Laboratory data

formula	formation enthalpy (measured) [kJ/mol]
NiSb (γ)	-66.2
BeF2 (quartz type, 298 K)	-1026.8
NaBr(H2O)2	-951.9
KIO2F2 (298 K)	-876.6
Ba(N3)2(H2O)	-308.4
SiO2 (quartz, marked uncertain, 298 K)	-910.9
Th(SO4)2(H2O)4 (298.15 K)	-3694
MgCO3 (magnesite, 298 K)	-1111.4